Reported measurements

formula	band gap (measured) [eV]
CuIn3Se5 (298 K)	1.21
PbTe (halite, 0 K)	0.19
CdSnP2 (I-42d, chalcopyrite, direct, 298 K)	1.17
Bi2S3 (film, chemically deposited film)	1.47
HfO2 (film)	6.5
GaSb (extrapolated to 0 K, 0 K)	0.8
Ag2Te	0.02
CdSb (0 K)	0.57
CaS (Fm-3m, NaCl type, indirect, X conduction band to Gamma valence band, 2 K)	4.43
AgI (F-43m, sphalerite, direct, 4 K)	2.91
Bi3O4Cl (powder, indirect)	2.79
TlSbS2 (indirect, electroabsorption, 300 K)	1.54